{"formula": "Zn (for Cd, in the basal plane, 498 to 689 K)", "source": "measured", "activation energy of diffusion [kcal/mol]": 20}
{"formula": "Ti (polycrystal, β, for P, 1223 to 1873 K)", "source": "measured", "activation energy of diffusion [kcal/mol]": 24}